YBa2Cu3O7 (nominal formula) by measurement -> superconducting temperature 93 K
ZrN (Fm-3m, B1 (NaCl), maximum reported, may be off-stoichiometric) by measurement -> superconducting temperature 9.8 K
RhTe2 (Pa-3, pyrite type, low-temperature modification) by measurement -> superconducting temperature 1.51 K
SrTiO3 (doped) by measurement -> superconducting temperature 0.33 K
La (α (hcp)) by measurement -> superconducting temperature 4.88 K
HgBa2CuO4 (optimal Tc, nominal oxygen content) by measurement -> superconducting temperature 94 K
Ir0.26Mo0.74 (P42/mnm, D8b) by measurement -> superconducting temperature 6.7 K
Os (zero magnetic field) by measurement -> superconducting temperature 0.66 K